Experimental results

composition & method & diffusion prefactor D0 [cm²/s] \\
\hline
Cu (alloy 15-21 at% Al, for Al, 773 to 1123 K) & experiment & 0.071 \\
Cd0.74Mn0.26Te (Cd-saturated vapour, for Cd, 723 to 1073 K) & experiment & 2.43 \\
Ni (fcc, dilute limit, for D) & experiment & 0.0042 \\
Fe (fcc, interstitial diffusion, for H) & experiment & 0.0063 \\
AgBr (for Br, 643 to 688 K) & experiment & 9.4e+08 \\
Ni0.8981Cr0.1Mn0.0019 (for Cr, 1373 to 1533 K) & experiment & 1.4 \\
Al (for Cd, 714 to 904 K) & experiment & 1.04 \\
Zr (α, for H, 518 to 909 K) & experiment & 0.00714 \\